Measured properties

Measurements on FeBO3 (trigonal, Hill average of single-crystal stiffnesses, 298 K) yield a Poisson's ratio of 0.28. By experiment, one obtains for Ni (polycrystal) a Poisson's ratio of 0.336. By experiment, one obtains for Ni (fcc, load along [110], transverse strain along [1-10]; from measured elastic constants, along [110], 0 K) a Poisson's ratio of -0.051. Measurements on Ti2AlC0.5N0.5 (211 MAX phase) yield a Poisson's ratio of 0.18. By experiment, one obtains for TlBr (Pm-3m) a Poisson's ratio of 0.33. Measurements on Fe (α, bcc, tension along [100], derived from measured elastic constants, along [100], 298 K) yield a Poisson's ratio of 0.37. By experiment, one obtains for Ag (from Voigt-averaged single-crystal elastic constants) a Poisson's ratio of 0.354. By experiment, one obtains for Pb (polycrystal, rolled chemical lead) a Poisson's ratio of 0.43. By experiment, one obtains for Si3N4 (ceramic) a Poisson's ratio of 0.29. Measurements on Pt (polycrystal, annealed, 99.99% pure) yield a Poisson's ratio of 0.39. By experiment, one obtains for CaSO4 (anhydrite, isotropic polycrystalline average) a Poisson's ratio of 0.27. By experiment, one obtains for Si a Poisson's ratio of 0.29. Measurements on Si3N4 (ceramic, commercial dense grade N600A) yield a Poisson's ratio of 0.24. By experiment, one obtains for Pt (annealed, commercial purity) a Poisson's ratio of 0.39. By experiment, one obtains for UO2 (Fm-3m, fluorite, Hill average of measured single-crystal constants, 296 K) a Poisson's ratio of 0.324. By experiment, one obtains for Al2O3 (ceramic, 99.9% pure, MgO-doped, <0.1% porosity) a Poisson's ratio of 0.23. Measurements on SiC (ceramic, hot-pressed with AlN sintering aid) yield a Poisson's ratio of 0.182. Measurements on BN (β, cubic) yield a Poisson's ratio of 0.15. By experiment, one obtains for SiC (ceramic, ceramic grade SiC-1) a Poisson's ratio of 0.17. Measurements on Si3N4 (ceramic, sintered, density 3.25 g/cm3, 296 K) yield a Poisson's ratio of 0.27. Measurements on CaMg(CO3)2 (dolomite) yield a Poisson's ratio of 0.295. Measurements on Ag (>99% purity) yield a Poisson's ratio of 0.37. Measurements on WC (P-6m2, α-WC) yield a Poisson's ratio of 0.23. By experiment, one obtains for ZrB2 a Poisson's ratio of 0.121.